Measured properties

When K3RhF6 (powder, 2p3/2, relative to vacuum, charging-corrected with C 1s = 290.0 eV, for K) is measured, the core-level binding energy is 299 eV.

When SiO2 (O 1s, referenced to adventitious C 1s at 284.6 eV, for O) is measured, the core-level binding energy is 532.8 eV.

When NaCl (2p, for Na) is measured, the core-level binding energy is 31.3 eV.

Researchers measured V2O5 (2p3/2, for V) and found that its core-level binding energy is 517.2 eV.

When Rh2O3 (1s, standard sample, for O) is measured, the core-level binding energy is 529.9 eV.

Researchers measured ZrO2 (Fm-3m, cubic, 3d3/2, nanocrystalline sample, for Zr) and found that its core-level binding energy is 184.7 eV.

Researchers measured Li4SiO4 (1s, crystalline, higher-energy of two peaks, for Li) and found that its core-level binding energy is 54.6 eV.

When WC (hexagonal, C 1s, for C) is measured, the core-level binding energy is 283.5 eV.